## Cs2MnNiF6 (12R)
Measured results
magnetic order: ferrimagnetic